Measured properties

As27.5Se72.5 (amorphous, at 5000 nm) by measurement -> refractive index 2.65